composition & method & bond length [Å] \\
\hline
Ag (Fm-3m, fcc, for Ag-Ag) & experiment & 2.883 \\
MnCl2(H2O)4 (P21/c, monoclinic, for Mn-O) & experiment & 2.206 \\
NdP5O14 (P21/c, monoclinic I, mean over coordination polyhedron, for Nd-O) & experiment & 2.435 \\
RbMnCl3(H2O)2 (α, mean Rb-Cl distance, for Rb-Cl) & experiment & 3.48 \\